Experimental results

Experiment gives SiC (P63mc, 1.2e+16 carriers per cm³, 4H, p-type, with Ni, 300 K) a Schottky barrier for holes of 1.31 eV.
Experiment gives Si ((100) face, p-type, polycrystalline contact, with Yb) a Schottky barrier for holes of 0.64 eV.
Experiment gives GaN (p-type, Al/Ti bilayer contact, after 800 C anneal, with Ti) a Schottky barrier for holes of 1.6 eV.
Experiment gives Si ((100) face, p-type, 3e15 cm-3, with Au, 77 K) a Schottky barrier for holes of 0.35 eV.
Experiments find that Si (p-type, with Pb) has a Schottky barrier for holes of 0.41 eV.
Experiments find that Ge (interface Fermi level above valence band maximum, with Al) has a Schottky barrier for holes of 0.18 eV.
Experiments find that ZnTe (with Au) has a Schottky barrier for holes of 0.65 eV.
Experiments find that GaP (with Au, 298 K) has a Schottky barrier for holes of 0.68 eV.
Experiments find that CdTe (interface Fermi level relative to valence band maximum, with Al) has a Schottky barrier for holes of 0.68 eV.
Experiments find that AlAs (with Al) has a Schottky barrier for holes of 1.4 eV.
Experiments find that SiC (P63mc, (000-1) face, 6H, p-type, C face, contact annealed at 600 C, with Al) has a Schottky barrier for holes of 1.04 eV.
Experiments find that GaSe (p-type, cleaved surface, with Au) has a Schottky barrier for holes of 0.52 eV.
Experiment gives GaAs (interface Fermi level above valence-band maximum, with Al) a Schottky barrier for holes of 0.62 eV.
Experiments find that Si ((111) face, p-type, type A epitaxial NiSi2, flat-band value, with NiSi2) has a Schottky barrier for holes of 0.47 eV.
Experiments find that Si (Fermi level above valence maximum at interface, from Schottky barrier data, with Au) has a Schottky barrier for holes of 0.32 eV.
Experiment gives Si ((001) face, laterally homogeneous, image-force corrected, with PtSi) a Schottky barrier for holes of 0.21 eV.
Experiment gives InAs (interface Fermi level above valence-band maximum, with Au) a Schottky barrier for holes of 0.47 eV.
Experiments find that Si (p-type, with PtSi) has a Schottky barrier for holes of 0.23 eV.
Experiments find that C (Fd-3m, diamond, hydrogen-terminated surface, ohmic characteristics, with Au) has a Schottky barrier for holes of 0.1 eV.
Experiment gives Cu2O (p-type, with Cu) a Schottky barrier for holes of 0.75 eV.
Experiments find that Si (p-type, thin PtSi film, detector array, with PtSi) has a Schottky barrier for holes of 0.23 eV.
Experiments find that GaP (interface Fermi level relative to valence-band maximum, with Al) has a Schottky barrier for holes of 1.17 eV.
Experiments find that Si ((110) face, p-type, epitaxial (110), tentatively 8-fold interface, with CoSi2) has a Schottky barrier for holes of 0.42 eV.
Experiment gives Si (p-type, with PtSi) a Schottky barrier for holes of 0.24 eV.